zirconium disulfide
Bandgap: 1.68 eV

ZnDy2S4
Bandgap: 3.1 eV

rhodium(III) sulfide
Bandgap: 0.8 eV

osmium(IV) sulfide
Bandgap: 2.0 eV